Experimental results

Ag2O (cuprite, 298 K) | experimental | formation enthalpy -7.3 kcal/mol
Cu2S | experimental | formation enthalpy -18 kcal/mol
Co2S3 (298 K) | experimental | formation enthalpy -47 kcal/mol
Cu2Se | experimental | formation enthalpy -14 kcal/mol
SiO2 (298 K) | experimental | formation enthalpy -208 kcal/mol
AlOOH (diaspore) | experimental | formation enthalpy -238 kcal/mol
Cr2N (298 K) | experimental | formation enthalpy -26 kcal/mol
ZrO2 (α, monoclinic, 298.15 K) | experimental | formation enthalpy -263 kcal/mol